Laboratory data

[lab-measured] Bi (at 589.3 nm, bulk metal): refractive index = 1.73
[lab-measured] CdTe (F-43m, at 600 nm, zincblende, approximate): refractive index = 3
[lab-measured] Cs2SeO4 (at 434 nm, greatest principal value): refractive index = 1.6152
[lab-measured] Pb3O4: refractive index = 2.5